As measured, Cd(OH)2 (Cm, γ, 293 K) is found to have a density of 4814 kg/m³.
As measured, BN (cubic) is found to have a density of 3400 kg/m³.
As measured, Bi2Fe4O9 (Pbam) is found to have a density of 6530 kg/m³.
MnCl2(H2O)4 (monoclinic, 298 K) was studied experimentally, and its density equals 2010 kg/m³.
Ca2SiO4 (larnite) was studied experimentally, and its density equals 3280 kg/m³.
Ag (cubic m3m) was studied experimentally, and its density equals 10490 kg/m³.
W (293 K) was studied experimentally, and its density equals 19000 kg/m³.
PbI2 (hexagonal, 298 K) was studied experimentally, and its density equals 6160 kg/m³.
Al2O3 (corundum) was studied experimentally, and its density equals 3986 kg/m³.
As measured, AmO2 (298 K) is found to have a density of 11751 kg/m³.
As measured, Ba(NO2)2(H2O) (293 K) is found to have a density of 3170 kg/m³.
Ti (1600 K) was studied experimentally, and its density equals 4320 kg/m³.